Values from experiment

formula, source, shear modulus [GPa]
"MgAl2O4 (Fd-3m, spinel, Hill average from single-crystal elastic constants, 298 K)", experimental, 107.2
"Co (polycrystal, 99.6% purity, 73 K)", experimental, 88.9